Measured properties

formula, source, heat of fusion [kJ/mol]
Nd (β), measured, 7.1
Br2 (orthorhombic), measured, 11